Values from experiment

AgInSe2 (I-42d, chalcopyrite) by measurement -> unit cell a = 6.109 Å